VB2 (calorimetric) by measurement -> Debye temperature 693 K
Kr (fcc, low-temperature value) by measurement -> Debye temperature 73 K
Zn (fit of Debye model to heat capacity, calorimetric) by measurement -> Debye temperature 235 K
Cr (bcc) by measurement -> Debye temperature 630 K
Cd (from liquid-helium-range heat capacity, calorimetric) by measurement -> Debye temperature 209 K
Ca3Al2(SiO4)3 (grossular garnet, 900 K) by measurement -> Debye temperature 796 K
Ba8Pt3.8Si42.2 (type-I clathrate) by measurement -> Debye temperature 215 K
RbCl (Fm-3m, NaCl type, diffraction, 298 K) by measurement -> Debye temperature 157 K
Ba (bcc, calorimetric, 298 K) by measurement -> Debye temperature 116 K
TaC0.93 (Fm-3m, B1, computed per mole of metal atoms only, calorimetric) by measurement -> Debye temperature 483 K
Ar (solid, from heat capacity at T near half the Debye temperature, calorimetric) by measurement -> Debye temperature 90 K
Mg2SiO4 (spinel, Debye fit to Cp, 350-700 K, calorimetric) by measurement -> Debye temperature 1020 K
Ca (low-temperature value) by measurement -> Debye temperature 230 K
Mo by measurement -> Debye temperature 459 K
Zn (high-temperature harmonic value, from entropy corrected to fixed volume, calorimetric) by measurement -> Debye temperature 245 K
Cu3Au (ordered, calorimetric) by measurement -> Debye temperature 285 K
Nb0.1Mo0.9 (calorimetric) by measurement -> Debye temperature 487 K
Te (0 K) by measurement -> Debye temperature 141 K
Zn (hcp, 298 K) by measurement -> Debye temperature 237 K
As (calorimetric) by measurement -> Debye temperature 285 K
AgCl (effective value at T near half the Debye temperature, calorimetric) by measurement -> Debye temperature 180 K
Zn (hcp, from low-temperature heat capacity, calorimetric) by measurement -> Debye temperature 316 K
Tl (room temperature fit, calorimetric, 298 K) by measurement -> Debye temperature 96 K
NaI (Fm-3m, NaCl structure, low-temperature limit, elastic, 0 K) by measurement -> Debye temperature 168 K
Si (from low-temperature T^3 heat capacity, calorimetric) by measurement -> Debye temperature 640 K
Pb (bulk metal) by measurement -> Debye temperature 86 K
Th (fcc, approximate) by measurement -> Debye temperature 170 K
Fe (Im-3m, α, bcc, low-temperature limit, calorimetric) by measurement -> Debye temperature 464 K
C (Fd-3m, diamond, from low-temperature T^3 heat capacity, calorimetric) by measurement -> Debye temperature 2230 K
Hg (solid, from data near half the Debye temperature, calorimetric) by measurement -> Debye temperature 100 K
WC by measurement -> Debye temperature 453 K
Ne (solid, low-temperature limit, calorimetric) by measurement -> Debye temperature 75 K